[experimental] KCuF3 (I4/mcm, tetragonal I4/mcm polymorph): Néel temperature = 38 K
[experimental] KFeBr3 (Pnma): Néel temperature = 9.5 K
[experimental] NiO (NaCl type): Néel temperature = 525 K
[experimental] Au4(Mn0.15Cr0.85) (approximate): Néel temperature = 340 K
[experimental] Co3O4: Néel temperature = 30 K
[experimental] MnOOH: Néel temperature = 40 K
[experimental] RbMnCl3 (hexagonal): Néel temperature = 95 K
[experimental] CrF2 (monoclinic): Néel temperature = 53 K
[experimental] DyCrO3 (Pnma, Dy sublattice): Néel temperature = 2.1 K
[experimental] PbCrO3 (cubic perovskite-related): Néel temperature = 240 K
[experimental] Pb(Fe0.5Nb0.5)O3 (powder, approximate): Néel temperature = 145 K
[experimental] CuO: Néel temperature = 230 K
[experimental] TbCo2Ge2 (I4/mmm, powder, ThCr2Si2 type): Néel temperature = 30 K
[experimental] PrBa2Cu3O7 (ceramic, orthorhombic, Pr sublattice ordering): Néel temperature = 17.8 K
[experimental] CrAs (polycrystal): Néel temperature = 240 K
[experimental] NiF2 (canted antiferromagnet, weak ferromagnetism): Néel temperature = 73.3 K